Values from experiment

[measured] GaAs (acceptor on Ga site, for Mg): defect level above the valence band = 28.4 meV
[measured] Ge (singly ionized double acceptor Zn-, for Zn, 8 to 10 K): defect level above the valence band = 86.51 meV
[measured] GaAs (acceptor, As site, for Ge): defect level above the valence band = 41.2 meV
[measured] ZnO (acceptor, for Sb): defect level above the valence band = 140 meV
[measured] AlN (acceptor, approximate, for Mg): defect level above the valence band = 530 meV
[measured] SiC (R3m, 15R, acceptor, c-site, for Ga, 4 K): defect level above the valence band = 311 meV
[measured] Ge (acceptor, ionization energy, for Zn): defect level above the valence band = 32.98 meV
[measured] Ga0.47In0.53As (film, acceptor, approximate, for Mn): defect level above the valence band = 50 meV
[measured] CdS (acceptor, substitutional, for Na): defect level above the valence band = 169 meV
[measured] CdTe (acceptor on Cd site, 1s3/2 ground state, for Li): defect level above the valence band = 58 meV
[measured] SiC (P63mc, 4H, acceptor, cubic site, for Al, 298 K): defect level above the valence band = 201 meV
[measured] GaN (film, shallow acceptor, approximate, from free-to-acceptor band, for Mg, 80 K): defect level above the valence band = 190 meV
[measured] Ge (acceptor, for In): defect level above the valence band = 11.8 meV
[measured] Ge (neutral double acceptor, for Mn): defect level above the valence band = 55 meV
[measured] GaN (film, 3e+16 carriers per cm³, acceptor, Si codoped, NA 9.0e19, ND 7e19 cm-3, for Mg): defect level above the valence band = 85 meV
[measured] SiC (R3m, 15R, acceptor, cubic-like site, for Al): defect level above the valence band = 223 meV
[measured] C (Fd-3m, diamond, acceptor, for B, 160 to 300 K): defect level above the valence band = 368.5 meV
[measured] ZnSe (acceptor, ion-implanted, from free-to-acceptor emission, for N, 77 K): defect level above the valence band = 103 meV
[measured] Si (A+ state, second hole bound to neutral acceptor, approximate, for Al): defect level above the valence band = 2 meV
[measured] Ge (acceptor, photoionisation energy, for Be): defect level above the valence band = 24 meV
[measured] ZnO (acceptor, Li-N co-doped, for N): defect level above the valence band = 138 meV
[measured] CuInSe2 (acceptor, for Cu vacancy): defect level above the valence band = 40 meV
[measured] SiC (P63mc, 6H, acceptor, first of two levels, for Be, 300 to 1000 K): defect level above the valence band = 420 meV
[measured] ZnO (acceptor, for P): defect level above the valence band = 123 meV
[measured] Al0.3Ga0.7As (film, acceptor, for C): defect level above the valence band = 33 meV
[measured] Ge (acceptor, ground state, for Ga): defect level above the valence band = 11.3 meV
[measured] GaN (acceptor, Ga site, heavily doped, approximate, for Mg): defect level above the valence band = 170 meV
[measured] GaAs (acceptor, As site, low temperature, for Si): defect level above the valence band = 34.8 meV
[measured] GaAs (acceptor, for Zn): defect level above the valence band = 30 meV
[measured] Ge (acceptor, unstressed, for Ga): defect level above the valence band = 11.32 meV
[measured] GaAs (acceptor, Ga site, for Cd): defect level above the valence band = 34 meV
[measured] Si (A+ state, second hole bound to neutral acceptor, approximate, for In): defect level above the valence band = 6 meV